Measurements on Pb (fcc) yield a unit cell of a = 4.94 Å.
Measurements on Cr4(OH)6(NH3)12(S2O6)3(H2O)4 (P21/n setting) yield a unit cell of a = 18.533 Å, b = 9.736 Å, c = 20.067 Å.
By experiment, one obtains for SiO2 (OC tridymite, high-temperature phase, listed with 220 C) a unit cell of a = 8.74 Å, b = 5.04 Å, c = 8.24 Å.
By experiment, one obtains for Na3KAl4Si4O16 (nepheline) a unit cell of a = 10 Å, c = 8.4 Å.